Measured properties

AgCl (indirect) | experimental | band gap 3.2 eV
BN (F-43m, β, indirect) | experimental | band gap 6.27 eV
InSb | experimental | band gap 0.22 eV
Se (hexagonal, 300 K) | experimental | band gap 1.74 eV
CuGaTe2 (direct, 298 K) | experimental | band gap 1.23 eV
NaBr (at zone centre, hydrogenic extrapolation of exciton lines, exciton series limit, 85 K) | experimental | band gap 7.13 eV
GaAs (F-43m, zincblende, direct, approximate) | experimental | band gap 1.4 eV
Zr3N4 (approximate value) | experimental | band gap 2.2 eV
GaSb (direct, approximate value) | experimental | band gap 0.8 eV
SiC (6H, indirect, optical absorption, 300 K) | experimental | band gap 2.86 eV
Pb5Sb4S11 | experimental | band gap 1.32 eV
TiO2 (approximate, one value quoted for both ZnO and TiO2) | experimental | band gap 3.2 eV